In the laboratory, Si3N4 (ceramic, hot-pressed 1900 °C, no additive, 298 K) shows a thermal conductivity of 28 W/(m K). In the laboratory, Si3N4 (ceramic, hot-pressed, typical value) shows a thermal conductivity of 35 W/(m K). According to lab measurements, Sn (superconducting state, typical, depends on purity, 0.2 K) has a thermal conductivity of 0.4 W/(m K). According to lab measurements, SnSe (lattice part, n-type, Br-doped, approximate, along perpendicular to layers, 773 K) has a thermal conductivity of 0.2 W/(m K).